Experimental results

CuBr2 was studied experimentally, and its formation enthalpy equals -32.6 kcal/mol.
As measured, FeSi (298 K) is found to have a formation enthalpy of -19 kcal/mol.
Tl(OH) (298 K) was studied experimentally, and its formation enthalpy equals -56.9 kcal/mol.
As measured, NiCl2(H2O)2 (298 K) is found to have a formation enthalpy of -220.8 kcal/mol.
As measured, P (red, relative to another phosphorus allotrope as zero, 298 K) is found to have a formation enthalpy of -4.2 kcal/mol.
BaBr2 (298 K) was studied experimentally, and its formation enthalpy equals -180.4 kcal/mol.
Cu2SO4 was studied experimentally, and its formation enthalpy equals -179.4 kcal/mol.
VO (f.c.c., 298 K) was studied experimentally, and its formation enthalpy equals -103.2 kcal/mol.
As measured, CaO (298 K) is found to have a formation enthalpy of -145 kcal/mol.
SO2(NH2)2 (298 K) was studied experimentally, and its formation enthalpy equals -129.3 kcal/mol.
Na2HPO3 (291 K) was studied experimentally, and its formation enthalpy equals -335.33 kcal/mol.
As measured, CaF2 (derived from measured exchange-reaction enthalpy and tabulated formation enthalpies of MgO, CaO, MgF2, 298 K) is found to have a formation enthalpy of -294.3 kcal/mol.
As measured, Li2Se (298 K) is found to have a formation enthalpy of -96 kcal/mol.
As measured, UN1.69 (298 K) is found to have a formation enthalpy of -94.1 kcal/mol.
As measured, NaS2 (298 K) is found to have a formation enthalpy of -49.2 kcal/mol.
As measured, MgAl2O4 (Fd-3m, spinel, 298 K) is found to have a formation enthalpy of -552.8 kcal/mol.
PtBr4 (298 K) was studied experimentally, and its formation enthalpy equals -37.4 kcal/mol.
As measured, CuBr (298 K) is found to have a formation enthalpy of -24.9 kcal/mol.
As measured, Li2O is found to have a formation enthalpy of -140 kcal/mol.
Cs2NaPuCl6 (298 K) was studied experimentally, and its formation enthalpy equals -548 kcal/mol.
As measured, YbS (298 K) is found to have a formation enthalpy of -97.9 kcal/mol.
Li2CO3 (298 K) was studied experimentally, and its formation enthalpy equals -289.7 kcal/mol.
PbBr2 (298 K) was studied experimentally, and its formation enthalpy equals -66 kcal/mol.
As measured, LiReO4(H2O) (298 K) is found to have a formation enthalpy of -324.9 kcal/mol.